## YBa2Cu3O6.38 (plane Cu2 ordering)
Measured results
Néel temperature: 245 K